{"formula": "U (573 K)", "source": "lab-measured", "thermal conductivity [W/(cm K)]": 0.32}
{"formula": "Re (polycrystal, 273.2 K)", "source": "lab-measured", "thermal conductivity [W/(cm K)]": 0.486}
{"formula": "Au (373 K)", "source": "lab-measured", "thermal conductivity [W/(cm K)]": 3.1}
{"formula": "Ag (purity at least 99.9%, 5 K)", "source": "lab-measured", "thermal conductivity [W/(cm K)]": 172}
{"formula": "Si", "source": "lab-measured", "thermal conductivity [W/(cm K)]": 1.32}
{"formula": "Ru", "source": "lab-measured", "thermal conductivity [W/(cm K)]": 1}
{"formula": "Ge (Fd-3m, diamond, 300 K)", "source": "lab-measured", "thermal conductivity [W/(cm K)]": 0.606}
{"formula": "Pt (200 K)", "source": "lab-measured", "thermal conductivity [W/(cm K)]": 0.748}